Laboratory data

SiO2 (α-quartz, extrapolated to zero frequency, in the basal plane) | experimental | static permittivity 4.436
Ba4NdTiNb3O15 (at microwave frequency) | experimental | static permittivity 38.2
S (orthorhombic, at 170 Hz, along b) | experimental | static permittivity 3.85
Ba3(Zr0.1275Ni0.0725Zn0.885Ta1.915)O9 (ceramic, perovskite, microwave frequency) | experimental | static permittivity 29.7
SiO2 (quartz, static) | experimental | static permittivity 4.3
MgF2 (P42/mnm, sellaite, at 95 kHz to 42 MHz, in the basal plane) | experimental | static permittivity 5.45
BaF2 | experimental | static permittivity 7.2
MgO (ceramic, 300 K) | experimental | static permittivity 9
((Mg0.6Zn0.4)0.95Co0.05)1.02TiO3.02 (ceramic, approximate, at microwave frequencies) | experimental | static permittivity 20
SiO2 (amorphous, film, approximate, insulating layer) | experimental | static permittivity 3.9
SiO2 (amorphous, at 100 Hz to 10 GHz, 298 K) | experimental | static permittivity 3.78
AlN | experimental | static permittivity 9.5